Values from experiment

In the laboratory, Ag (solid-vapor interface) shows a mean surface energy of 1.13 J/m².
In the laboratory, W (solid/vapour, average over faces, 2000 K) shows a mean surface energy of 2.9 J/m².
In the laboratory, Al (approximate, 300 K) shows a mean surface energy of 1.1 J/m².
In the laboratory, CaO (powder, surface enthalpy from heat of solution, 296 K) shows a mean surface energy of 1.37 J/m².
In the laboratory, Mo shows a mean surface energy of 2.6 J/m².
According to lab measurements, Fe (in ultra high vacuum or helium) has a mean surface energy of 1.95 J/m².
In the laboratory, NaCl shows a mean surface energy of 0.28 J/m².
In the laboratory, Ti (at the melting point) shows a mean surface energy of 1.69 J/m².
In the laboratory, Ta (2900 to 3060 K) shows a mean surface energy of 2.48 J/m².
In the laboratory, Ag (high temperature, near melting point) shows a mean surface energy of 1.14 J/m².
According to lab measurements, Cu (solid at melting point) has a mean surface energy of 1.72 J/m².
According to lab measurements, Ag (surface tension of solid, 1183 K) has a mean surface energy of 1.14 J/m².
In the laboratory, NaCl (powder, internal surface energy, not surface free energy, 298 K) shows a mean surface energy of 0.276 J/m².
According to lab measurements, Pt (average over unspecified orientations, 1573 K) has a mean surface energy of 2.2 J/m².
According to lab measurements, Pt (in air, 1946 K) has a mean surface energy of 1.8 J/m².
In the laboratory, Au (crystal-vapor surface) shows a mean surface energy of 1.485 J/m².